Experimental results

When CrF2 (four short bonds of Jahn-Teller elongated octahedron, for Cr-F) is measured, the bond length is 2 Å.
When Cd2Ge7O16 (P-4b2, mean, octahedral Ge, for Ge-O) is measured, the bond length is 1.9 Å.
Researchers measured Nb3B4 (shortest B-B, between the two single chains, for B-B) and found that its bond length is 1.6 Å.
When SiC (P63mc, 6H, for Si-C) is measured, the bond length is 1.9 Å.
Researchers measured Sc (P63/mmc, hexagonal, for Sc-Sc) and found that its bond length is 3.3 Å.
Researchers measured Rb2KRhF6 (Fm-3m, powder, elpasolite, for Rh-F) and found that its bond length is 2 Å.
When CuSO4(H2O)5 (water H2O(9), first H, for O-H) is measured, the bond length is 0.97 Å.
Researchers measured NbS3 (P-1, type I, triclinic, short distance of Nb-Nb pair along b, for Nb-Nb) and found that its bond length is 3 Å.
When Er5(BO3)2F9 (C2/c, shortest Er-O distance, for Er-O, 293 K) is measured, the bond length is 2.3 Å.
When NaCrS2 (for Cr-S) is measured, the bond length is 2.4 Å.
When CsRb2PdF5 (P4/mbm, tetragonal, square planar PdF4 units, for Pd-F) is measured, the bond length is 1.9 Å.
Researchers measured PdSe2 (PdS2 type, four nearest coplanar Se, for Pd-Se) and found that its bond length is 2.4 Å.
Researchers measured LuFeO3 (Pnma, orthorhombic perovskite (GdFeO3 type), shortest of several distances, for Lu-O) and found that its bond length is 2.2 Å.
When ZnO (wurtzite, for Zn-O) is measured, the bond length is 2 Å.
Researchers measured Co3(AsO4)2 (P21/c, As(1)-O(13), for As-O) and found that its bond length is 1.7 Å.
When K2Mo8O16 (Mo(2)-O(1'), distorted clusters, for Mo-O) is measured, the bond length is 2 Å.
When V2O3 (R-3c, corundum, nearest cation-cation pair along [001], for V-V, along c) is measured, the bond length is 2.7 Å.
Researchers measured CoP3 (Im-3, skutterudite, shorter side of pnicogen rectangle, for P-P) and found that its bond length is 2.2 Å.
When (PCl4)(Re2Cl9) (metal-metal bond within Re2Cl9 anion, for Re-Re) is measured, the bond length is 2.7 Å.
Researchers measured Al2SiO5 (Pnnm, andalusite, mean over SiO4 tetrahedron, for Si-O) and found that its bond length is 1.6 Å.
Researchers measured HoS (Fm-3m, NaCl type (B1), for Ho-S) and found that its bond length is 2.7 Å.
When CuN3 (for Cu-N) is measured, the bond length is 2.2 Å.
Researchers measured Th2(NO3)6(OH)2(H2O)8 (N-O(1'), metal-coordinated oxygen of one nitrate, for N-O) and found that its bond length is 1.2 Å.
Researchers measured NaNH4SeO4(H2O)2 (II, Na(I)-O9, for Na-O, 148 K) and found that its bond length is 2.4 Å.